| compound | formation enthalpy [kJ/mol], lab-measured |
|---|---|
| NH4I | -202 |
| PbTiO3 (P4mm, tetragonal, 298 K) | -1145.2 |
| MgWO4 (298 K) | -1518.3 |
| Na2UO4 (α, 298.15 K) | -1897.3 |
| CaCl2 (hydrophilite, 298.15 K) | -795.8 |
| Be2SiO4 (R-3, phenacite, 298 K) | -2149.3 |
| Co2TiO4 (298 K) | -1447 |
| CaMg(CO3)2 (R-3, dolomite, 298 K) | -2324.5 |
| AlF3 (298 K) | -1498.7 |
| TiAl | -75 |
| ZrCl4 | -981.1 |
| NiSb (P63/mmc, B8, 298 K) | -83.7 |
| NbF5 (MoF5 type) | -1814 |
| AlH3 (298 K) | -12 |
| MgF2 (298 K) | -1113.7 |
| AlPO4(H2O)2 (orthorhombic, 298.15 K) | -2353 |
| CuF2 (298 K) | -531 |
| UO3(H2O)0.85 (α, 298.15 K) | -1491.9 |
| ThS (cubic, 298 K) | -399.6 |
| MnTe2 | -125.6 |
| KIO3 (298 K) | -501 |
| Li3Bi | -232.3 |
| CaS (Fm-3m, rocksalt, 298 K) | -460.2 |
| C (diamond, 298 K) | 1.83 |